Measured properties

In the laboratory, GaSe (from shift of exciton absorption peak, exciton absorption) shows a temperature slope of the gap of -0.414 meV/K.
According to lab measurements, GaN (F-43m, film, zincblende, linear slope of luminescence peak above 200 K, cathodoluminescence) has a temperature slope of the gap of -0.35 meV/K.
In the laboratory, SbSI (paraelectric, direct gap, above the Curie temperature, thermoabsorption) shows a temperature slope of the gap of -0.883 meV/K.
In the laboratory, Cd3P2 (P42/nmc, tetragonal) shows a temperature slope of the gap of -0.18 meV/K.
In the laboratory, HgTe (inverted (negative) gap) shows a temperature slope of the gap of 0.6 meV/K.
According to lab measurements, GaSb (F-43m, zincblende, direct gap, 300 K) has a temperature slope of the gap of -0.37 meV/K.
According to lab measurements, PbTe (p-n junction photovoltaic spectrum, 40 to 300 K) has a temperature slope of the gap of 0.475 meV/K.
In the laboratory, GeSe (Pnma, orthorhombic) shows a temperature slope of the gap of -0.5 meV/K.